Values from experiment

## Si (diamond, 300 K)
Experimental results
hole mobility: 500 cm²/(V s)

## Si (high purity, 298 K)
Experimental results
hole mobility: 450 cm²/(V s)

## SiC (3C, 298 K)
Experimental results
hole mobility: 100 cm²/(V s)

## Ar (solid, near triple point)
Experimental results
hole mobility: 0.023 cm²/(V s)

## TlS (I4/mcm, tetragonal)
Experimental results
hole mobility: 20 cm²/(V s)

## InAs (purest available material, drift, 300 K)
Experimental results
hole mobility: 450 cm²/(V s)

## GaAs (F-43m, 1e+17 carriers per cm³, zincblende, approximate, doping about 1e17 cm-3, 300 K)
Experimental results
hole mobility: 320 cm²/(V s)

## Cu2S (7.4e+19 carriers per cm³, p-type, 300 K)
Experimental results
hole mobility: 25 cm²/(V s)

## Si (diamond structure, 293 K)
Experimental results
hole mobility: 500 cm²/(V s)

## GaSb (F-43m, 1e+17 carriers per cm³, zincblende, p-type, 300 K)
Experimental results
hole mobility: 800 cm²/(V s)

## ZnSe (film, p-type, Li3N-doped MOVPE layer, approximate)
Experimental results
hole mobility: 40 cm²/(V s)

## PbTe (5e+18 carriers per cm³, p-type, undoped, Hall, 77 K)
Experimental results
hole mobility: 1000 cm²/(V s)